Task: give the experimental result for Bi7Te3 (R-3m, at 400 nm, hedleyite, R2 of anisotropic polished section, natural mineral).
Answer: reflectance 69.6 %

Task: give the experimental result for Cu9S5 (at 580 nm, digenite).
Answer: reflectance 20.2 %

Q: What reflectance has been measured for Au (film, at 700 nm, freshly evaporated mirror coating, 293 K)?
A: 95 %.

Task: give the experimental result for Si3N4 (amorphous, at 413.3 nm).
Answer: reflectance 12 %

Q: What reflectance has been measured for FeS2 (at 540 nm, marcasite, minimum)?
A: 49 %.

Q: What reflectance has been measured for FeS2 (Pa-3, at 400 nm, pyrite, specimen b)?
A: 37.8 %.

Q: What reflectance has been measured for Ag (film, at 251 nm, chemically deposited)?
A: 34.1 %.

Task: give the experimental result for Pt (at 589 nm).
Answer: reflectance 70 %

Q: What reflectance has been measured for PbS (at 60000 nm, galena, natural crystal)?
A: 80 %.

Task: give the experimental result for MgAl2O4 (at 546 nm, spinel, natural mineral).
Answer: reflectance 6.8 %

Task: give the experimental result for Al (film, at 3000 nm, evaporated).
Answer: reflectance 97.3 %

Q: What reflectance has been measured for NiS (at 650 nm, millerite, R'e, section may not be exactly parallel to c, along c)?
A: 61 %.